Measured properties

Q: What activation energy of diffusion has been measured for Ag (Fm-3m, fcc, for H)?
A: 31.4 kJ/mol.

Task: give the experimental result for SiO2 (β quartz, tritium tracer from THO, 4.37E-5 OH/SiO2, for H, along c).
Answer: activation energy of diffusion 104.2 kJ/mol

Task: give the experimental result for Zn (for Ag, along c, 544 to 686 K).
Answer: activation energy of diffusion 109 kJ/mol

Task: give the experimental result for Ni (Fm-3m, fcc, for Ni).
Answer: activation energy of diffusion 298 kJ/mol

Task: give the experimental result for Al0.520Fe0.480 (polycrystal, for Co).
Answer: activation energy of diffusion 280.5 kJ/mol

Task: give the experimental result for Y2O3 (for Y, 1673 to 1943 K).
Answer: activation energy of diffusion 289.73 kJ/mol

Q: What activation energy of diffusion has been measured for Al2O3 (α, undoped, lattice diffusion, very few experimental points, for Al)?
A: 510 kJ/mol.

Q: What activation energy of diffusion has been measured for ZrSiO4 (I41/amd, zircon, 4He, various natural zircons, for He)?
A: 168 kJ/mol.

Task: give the experimental result for Mo (protium, absence of trapping, for H).
Answer: activation energy of diffusion 22.3 kJ/mol

Task: give the experimental result for Er (polycrystal, for C, 953 to 1473 K).
Answer: activation energy of diffusion 117.2 kJ/mol

Q: What activation energy of diffusion has been measured for Pb0.654Tl0.346 (polycrystal, for Tl, 479 to 596 K)?
A: 96.8 kJ/mol.

Q: What activation energy of diffusion has been measured for Sn (for Sb, along [001], 470 to 500 K)?
A: 122 kJ/mol.

Task: give the experimental result for Al (for Sb, 721 to 893 K).
Answer: activation energy of diffusion 122 kJ/mol

Task: give the experimental result for Ni45.8Fe5Al49.2 (Pm-3m, B2, for Ni).
Answer: activation energy of diffusion 267 kJ/mol

Q: What activation energy of diffusion has been measured for Mo (for Re, 1973 to 2473 K)?
A: 396 kJ/mol.

Q: What activation energy of diffusion has been measured for ZrSiO4 (I41/amd, zircon, 4He, natural, radiation dose 1.2e16 alpha/g, for He, along c)?
A: 168 kJ/mol.